Laboratory data

According to lab measurements, Ag2In2GeSe6 (monoclinic) has a melting point of 690 °C.
In the laboratory, Ni0.78Cr0.22 (fcc, nominal 80/20 by weight) shows a melting point of 1400 °C.
According to lab measurements, Sb2S3 has a melting point of 540 °C.
According to lab measurements, Al2O3 (listed as melting or softening temperature) has a melting point of 2040 °C.
In the laboratory, Mg3(BO3)2 shows a melting point of 1410 °C.
According to lab measurements, NaHfF5 has a melting point of 557 °C.
In the laboratory, ZrO2 shows a melting point of 2715 °C.
According to lab measurements, NaV6O15 (beta sodium vanadyl vanadate) has a melting point of 659 °C.